## W (Im-3m, bcc)
Measured results
vacancy formation energy: 386 kJ/mol

## Au (polycrystal, wire, from slope of resistivity change, for Au)
Measured results
vacancy formation energy: 92.5 kJ/mol

## Al
Measured results
vacancy formation energy: 65 kJ/mol

## Fe (bcc)
Measured results
vacancy formation energy: 154 kJ/mol

## Ar (solid, from isobaric specific heat)
Measured results
vacancy formation energy: 5.06 kJ/mol

## Au
Measured results
vacancy formation energy: 85 kJ/mol